Measured properties

Experiment gives LiI (298 K) a standard entropy of 86 J/(mol K).
Experiment gives SiC (β, 298 K) a standard entropy of 17 J/(mol K).
Experiments find that AgNO2 (298 K) has a standard entropy of 129 J/(mol K).
Experiment gives V2O5 (298 K) a standard entropy of 131 J/(mol K).
Experiment gives Ge4Sb2Te7 (layered tetradymite-like, silver-saturated, extrapolated from 455-505 K, 298 K) a standard entropy of 508 J/(mol K).
Experiment gives Fe3O4 (magnetite, α, 298 K) a standard entropy of 146 J/(mol K).
Experiment gives Ca2Al2SiO7 (gehlenite, 298 K) a standard entropy of 198 J/(mol K).
Experiment gives SrCO3 (Pnma, 298.15 K) a standard entropy of 97 J/(mol K).
Experiments find that Ni(OH)2 (trigonal, 298 K) has a standard entropy of 80 J/(mol K).
Experiments find that U (α, 298.15 K) has a standard entropy of 50 J/(mol K).
Experiments find that CoSO4(H2O)7 (298 K) has a standard entropy of 406 J/(mol K).
Experiments find that NiCO3 (298 K) has a standard entropy of 88 J/(mol K).